Laboratory data

## Pb2Bi2Se5 (film, hP9, for Pb-Se)
Measured results
bond length: 3 Å

## CrBr2 (distorted CdI2 type, four short bonds of Jahn-Teller distorted octahedron, for Cr-Br)
Measured results
bond length: 2.5 Å

## La0.94Ce0.06FeO3 (orthorhombic perovskite, Fe-O1 bond, for Fe-O)
Measured results
bond length: 2 Å

## Cd0.74Zn1.76Fe(P2O7)2 (C2221, mean of six, mixed Cd1/Zn1 site, for Cd/Zn-O)
Measured results
bond length: 2.2 Å

## O(HgI)2(HgOH)ClO4 (for Hg-I)
Measured results
bond length: 2.6 Å

## LaBi (Fm-3m, NaCl type (B1), for La-Bi)
Measured results
bond length: 3.3 Å

## KN3 (body-centred tetragonal, within azide ion, for N-N)
Measured results
bond length: 1.2 Å

## Mg (hcp, for Mg-Mg)
Measured results
bond length: 3.2 Å

## Al4.8Si1.2O9.6 (Pbam, 2/1-mullite, tetrahedral T-O1, mixed Al/Si site, average structure, for (Al,Si)-O)
Measured results
bond length: 1.7 Å

## CaSiO2.5(OH)(H2O)0.5 (suolunite, average over Ca coordination polyhedra, for Ca-O)
Measured results
bond length: 2.5 Å

## UO2F2 (R-3m, for U-F)
Measured results
bond length: 2.4 Å

## MoSe2 (P63/mmc, C7 type, for Mo-Se)
Measured results
bond length: 2.5 Å

## Rb2Pd(CN)4(H2O) (Pnna, C(2) site, for Pd-C)
Measured results
bond length: 2 Å

## Pb3O4 (tetragonal, Pb(IV)-O, mean, for Pb-O)
Measured results
bond length: 2.1 Å

## BaS5O6(H2O)2 (triclinic, other terminal S-SO3 bond, for S-S)
Measured results
bond length: 2.1 Å

## Mg2FeH6 (for Fe-H)
Measured results
bond length: 1.6 Å

## Ca4Si6O15(OH)2(H2O)5 (anomalous 11 A tobermorite, MDO2 polytype, average over silicate tetrahedra, refined structure, for Si-O)
Measured results
bond length: 1.6 Å

## FeSiO3 (orthoferrosilite (orthopyroxene), mean of 4 bonds, SiB site, for Si-O)
Measured results
bond length: 1.6 Å

## GeO2 (P42/mnm, rutile, mean value, for Ge-O)
Measured results
bond length: 1.9 Å

## Al2Au (Fm-3m, fluorite, for Al-Au)
Measured results
bond length: 2.6 Å

## NaWO3 (Pm-3m, perovskite, for W-O)
Measured results
bond length: 1.9 Å

## SNSb2F11 (P21/c, not corrected for libration, for S-N, 293 K)
Measured results
bond length: 1.4 Å

## PrP (Fm-3m, NaCl type, for Pr-P)
Measured results
bond length: 2.9 Å

## Zr (P63/mmc, α (hcp), at the α-β transition; six nearest neighbours, for Zr-Zr, 1138 K)
Measured results
bond length: 3.2 Å